Values from experiment

- SiO2 (amorphous, vitreous, type I vitreous silica, for Na, 873 to 1273 K): activation energy of diffusion (experimental) 0.9367 eV
- Ge (intrinsic, for Ge, 1023 to 1143 K): activation energy of diffusion (experimental) 3 eV
- KI (for H2, 453 to 693 K): activation energy of diffusion (experimental) 0.64 eV
- PbSe (1e+18 carriers per cm³, for In): activation energy of diffusion (experimental) 1.35 eV
- Si (for Al, along [111], 1353 to 1648 K): activation energy of diffusion (experimental) 3.47 eV
- RbBr (for Rb, 873 to 1033 K): activation energy of diffusion (experimental) 1.99 eV
- Fe (Im-3m, α, bcc, interstitial, for N): activation energy of diffusion (experimental) 0.79805 eV
- Al (dilute, for Cu, 623 to 903 K): activation energy of diffusion (experimental) 1.3 eV
- Ge (interstitial solute, for He): activation energy of diffusion (experimental) 0.7 eV
- Si (amorphous, film, self-diffusion, amorphised by ion implantation, for Si): activation energy of diffusion (experimental) 2.7 eV
- Si (intrinsic doping, inert ambient, for B, 1123 to 1223 K): activation energy of diffusion (experimental) 3.77 eV
- Li4Zn(SO4)3 (non-cubic high-temperature phase, for Li): activation energy of diffusion (experimental) 0.19 eV